Measured properties

- H2O (polycrystal, ice, natural ice sheet, field measurement, 249.45 K): longitudinal speed of sound (measured) 3.8 km/s
- SiO2 (amorphous, fused quartz): longitudinal speed of sound (measured) 6 km/s
- Cu2SnS3 (298 K): longitudinal speed of sound (measured) 5 km/s
- MgO (periclase, VRH aggregate from single-crystal moduli, 298 K): longitudinal speed of sound (measured) 9.7 km/s
- LiBr (Fm-3m, polycrystal, NaCl structure, derived from elastic constants and density, VRH average): longitudinal speed of sound (measured) 3.6 km/s
- CaGeO3 (P-1, wollastonite): longitudinal speed of sound (measured) 6 km/s
- Mg2SiO4 (Fd-3m, ringwoodite, isotropic aggregate, 298 K): longitudinal speed of sound (measured) 9.9 km/s
- Sm3Ga5O12 (Ia-3d, garnet, Hill average of single-crystal elastic constants, 293 K): longitudinal speed of sound (measured) 6.4 km/s
- Fe3C (298 K): longitudinal speed of sound (measured) 5.9 km/s
- LiCl (298 K): longitudinal speed of sound (measured) 5.3 km/s
- KF (Fm-3m, polycrystal, rock salt): longitudinal speed of sound (measured) 4.6 km/s
- CaO (Fm-3m, polycrystal, rock salt): longitudinal speed of sound (measured) 8.2 km/s
- MgO (isotropic average from single-crystal moduli, 200 K): longitudinal speed of sound (measured) 9.8 km/s
- Pr (293 K): longitudinal speed of sound (measured) 2.6 km/s
- LiCl (Fm-3m, rock salt, Hill average of measured single-crystal constants, 295 K): longitudinal speed of sound (measured) 5.3 km/s
- Ce (zero pressure): longitudinal speed of sound (measured) 2.4 km/s
- Mg2SiO4 (forsterite, along [010]): longitudinal speed of sound (measured) 7.9 km/s
- KCl (polycrystal, sylvite, pore-free evaporite rock, mean value): longitudinal speed of sound (measured) 4.1 km/s
- NaAlSi3O8 (albite): longitudinal speed of sound (measured) 6.5 km/s
- AlN (P63mc, wurtzite, derived from elastic constants, along [001]): longitudinal speed of sound (measured) 11 km/s
- ZrSiO4 (zircon (metamict), metamict, radiation-damaged; Hill average, 298 K): longitudinal speed of sound (measured) 7.7 km/s
- LiGaO2 (along c): longitudinal speed of sound (measured) 6.1 km/s
- Pt (cubic, 0 K): longitudinal speed of sound (measured) 4.2 km/s
- AlN (ceramic, hot pressed, 1% porosity): longitudinal speed of sound (measured) 11 km/s
- SrSO4 (Pnma, celestine): longitudinal speed of sound (measured) 5.3 km/s
- ZnTe (cubic, along [110]): longitudinal speed of sound (measured) 3.9 km/s
- Al2O3 (isotropic average from single-crystal moduli, 300 K): longitudinal speed of sound (measured) 11 km/s
- NaAlSi2O6 (C2/c, pyroxene (jadeite)): longitudinal speed of sound (measured) 8.8 km/s
- Fe2.43Mg0.42Ca0.12Mn0.03Al2Si3O12 (Ia-3d, garnet, along [100]): longitudinal speed of sound (measured) 8.5 km/s
- KZnF3 (Pm-3m, cubic perovskite, isotropic Hill average of measured single-crystal elastic constants, 295 K): longitudinal speed of sound (measured) 5.7 km/s
- TeO2 (along [110], 298 K): longitudinal speed of sound (measured) 4.7 km/s
- Y3Fe5O12 (garnet): longitudinal speed of sound (measured) 7.2 km/s